- Fe2SiO4 (Fd-3m, ahrensite): pressure derivative of the bulk modulus (measured) 5.5
- Mg0.73Fe0.26O (Fm-3m, halite): pressure derivative of the bulk modulus (measured) 5.5
- Sn (tetragonal, from Murnaghan fit to compression data): pressure derivative of the bulk modulus (measured) 3.6
- GaAs (adiabatic, 298 K): pressure derivative of the bulk modulus (measured) 4.5
- FeSiO3 (C2/c, clinoferrosilite, C2/c, isothermal, third-order Birch-Murnaghan fit, high-pressure phase extrapolated to zero pressure): pressure derivative of the bulk modulus (measured) 6.3
- Ca3Al2Si3O12 (Ia-3d, grossular garnet): pressure derivative of the bulk modulus (measured) 4.2
- Mg2SiO4 (Pnma, forsterite): pressure derivative of the bulk modulus (measured) 4.3
- NaBr (powder, isothermal): pressure derivative of the bulk modulus (measured) 5.8
- NaCl (isothermal, corrected from adiabatic, 800 K): pressure derivative of the bulk modulus (measured) 6.1
- CsBr: pressure derivative of the bulk modulus (measured) 5.4
- GaS: pressure derivative of the bulk modulus (measured) 5.2
- AgCl0.787Br0.213 (Fm-3m, rock salt, adiabatic modulus, 298 K): pressure derivative of the bulk modulus (measured) 6.6